How wide is the band gap in CdAlInS4? It's 3.2 eV.

Eg(Li2CdGeSe4) = 2.5 eV.